{"formula": "Ni5.33Nb0.67B2O10", "source": "measured", "monoclinic angle β [°]": 101.84}
{"formula": "Ru(SO3H)2(NH3)4", "source": "measured", "monoclinic angle β [°]": 115.3}